CaY(CO3)2F (at 589 nm, synchysite-(Y), along c) | lab-measured | refractive index 1.748
Na2Ca2Si3O9 (R-3m, at 589 nm, combeite, in the basal plane) | lab-measured | refractive index 1.598
ZrSiO4 (at 589 nm, zircon, along c) | lab-measured | refractive index 1.985
ZnS (at 10000 nm, cubic, 300 K) | lab-measured | refractive index 2.2014
KCl (at 420 nm) | lab-measured | refractive index 1.507
Ge (at 5000 nm, cubic) | lab-measured | refractive index 4
YbF3 (at 2200 nm, probably evaporated film) | lab-measured | refractive index 1.48
Sb2O3 (powder, average index) | lab-measured | refractive index 2.19
SiO2 (film, at 2500 nm, indicative, varies with preparation) | lab-measured | refractive index 1.43
Mn(OH)2 (at 589 nm, pyrochroite, least principal value) | lab-measured | refractive index 1.68
BaTiO3 (P4mm, at 550 nm, tetragonal, in the basal plane) | lab-measured | refractive index 2.458
CaAl2Si3O10(H2O)3 (at 589 nm, scolecite, middle principal value) | lab-measured | refractive index 1.52
KIO2F2 (at 530 nm, along b, 298 K) | lab-measured | refractive index 1.617
KF (at 589 nm) | lab-measured | refractive index 1.363
RbH2AsO4 (at 300 nm, along c) | lab-measured | refractive index 1.5718
HIO3 (at 650 nm, α, axes in IRE convention, c = 5.5379 A, along c, 298 K) | lab-measured | refractive index 1.8352
AlSb (optical region) | lab-measured | refractive index 3.2
FeCl2(H2O)2 (at 589 nm, middle principal value) | lab-measured | refractive index 1.6435
LaF3 (at 435 nm) | lab-measured | refractive index 1.613
AlF3 | lab-measured | refractive index 1.385
Na2Al2Si3O10(H2O)2 (at 589 nm, natrolite, middle principal value) | lab-measured | refractive index 1.48
LiIO3 (at 1064 nm, hexagonal, along c) | lab-measured | refractive index 1.72
Ca2Mg0.52Al0.96Si1.52O7 (at 589 nm, melilite, ordinary and extraordinary indices equal) | lab-measured | refractive index 1.652
CaMg0.6Al0.8Si1.6O6 (at 589 nm, clinopyroxene, greatest principal value) | lab-measured | refractive index 1.714
KMnO4 (at 671 nm, least principal value) | lab-measured | refractive index 1.8
LiI (at 589 nm, 298 K) | lab-measured | refractive index 1.955
Sb2O3 (at 589 nm, least principal value) | lab-measured | refractive index 2.18
Cs2Ni(SO4)2(H2O)6 (at 434 nm, least principal value) | lab-measured | refractive index 1.5192
Be2(BO3)(OH) (Pbca, at 589 nm, hambergite, middle principal value) | lab-measured | refractive index 1.58
PbO (at 589 nm, litharge, single mean value for anisotropic crystal) | lab-measured | refractive index 2.66
NaNO2 (at 532.5 nm, middle principal value) | lab-measured | refractive index 1.4147
Ca5(AsO3OH)2(AsO4)2(H2O)9 (P21/c, at 589 nm, guerinite, least principal value) | lab-measured | refractive index 1.574